Laboratory data

## HoH3 (hexagonal (hcp metal sublattice))
Experimental results
unit cell: a = 3.64 Å

## Fe3Ca21N17
Experimental results
unit cell: a = 6.208 Å, b = 18.742 Å, c = 6.103 Å